Measured properties

Q: What band gap has been measured for Xe (Fm-3m, fcc)?
A: 9.28 eV.